Experimental results

| composition | density [g/cm³], experimental |
|---|---|
| Tl4Fe(CN)6(H2O)2 | 4.6 |